{"formula": "Ba (thermionic)", "source": "experimental", "work function [eV]": 2.5}
{"formula": "Ti", "source": "experimental", "work function [eV]": 4}
{"formula": "W ((116) face)", "source": "experimental", "work function [eV]": 4.3}
{"formula": "Cr (300 K)", "source": "experimental", "work function [eV]": 4.4}
{"formula": "W", "source": "experimental", "work function [eV]": 4.5}
{"formula": "Ir (polycrystal)", "source": "experimental", "work function [eV]": 5.4}
{"formula": "Cr (surface abraded in Ar, relative to Hg at 4.52 eV, 298 K)", "source": "experimental", "work function [eV]": 4.4}
{"formula": "ZrO2 (effective thermionic work function at T, 2000 K)", "source": "experimental", "work function [eV]": 3.9}
{"formula": "LaB6 (polycrystal, approximate value)", "source": "experimental", "work function [eV]": 2.4}
{"formula": "Al (average of many determinations)", "source": "experimental", "work function [eV]": 4.2}
{"formula": "HfC ((100) face, emitter tip, from Fowler-Nordheim slope and energy distribution)", "source": "experimental", "work function [eV]": 3.3}
{"formula": "Si ((111) face, p-type 1 ohm cm, 7x7 reconstructed, 298 K)", "source": "experimental", "work function [eV]": 5}